KI (Fm-3m, rock-salt) | measured | pressure derivative of the bulk modulus 6.28
P (3-coordinated) | measured | pressure derivative of the bulk modulus 4.5
Au | measured | pressure derivative of the bulk modulus 6.2
BaF2 (195 K) | measured | pressure derivative of the bulk modulus 4.9
MgO (Birch-Murnaghan EoS fit to combined data including shock, 300 K) | measured | pressure derivative of the bulk modulus 4.221
NaCl (Fm-3m) | measured | pressure derivative of the bulk modulus 4.9
Fe0.95O (wustite, adiabatic, from data below 4.7 GPa) | measured | pressure derivative of the bulk modulus 6.1
Fe2O3 | measured | pressure derivative of the bulk modulus 3.5